Experiments find that Pb13Sb7S23 (meneghinite) has a unit cell of a = 11.29 Å.
Experiments find that TlBa2CaCu2O7 (Tl-1212, self-flux grown, nominal oxygen content) has a unit cell of a = 3.85 Å, c = 12.7 Å.
Experiment gives LiMgVO4 (Fd-3m, spinel, high-pressure spinel form) a unit cell of a = 8.27 Å.
Experiments find that LaAlO3 (perovskite, pseudo-cubic, 298 K) has a unit cell of a = 3.791 Å.
Experiments find that (Ca0.89Eu0.01Mn0.1)4Si2O7F2 (powder, monoclinic) has a unit cell of a = 7.546 Å, b = 10.553 Å, c = 10.938 Å.
Experiments find that Br2 (orthorhombic, 123 K) has a unit cell of a = 4.49 Å, b = 6.68 Å, c = 8.74 Å.
Experiments find that NaSm3(GeO4)2(OH)2 (Bb setting, c unique) has a unit cell of a = 18.21 Å, b = 12.15 Å, c = 5.27 Å.
Experiments find that BaFe12O19 (film, M-type hexaferrite, 298 K) has a unit cell of a = 5.89 Å.
Experiments find that Al3C2B48 (tetragonal high-temperature form) has a unit cell of a = 8.82 Å, c = 5.09 Å.
Experiment gives NaH (Fm-3m, rock salt) a unit cell of a = 4.89 Å.
Experiments find that Ba3Er(PO4)3 (I-43d, powder, eulytite) has a unit cell of a = 10.46 Å.
Experiments find that (NH4)2PtCl6 (Fm-3m, I1_1 cubic) has a unit cell of a = 9.834 Å.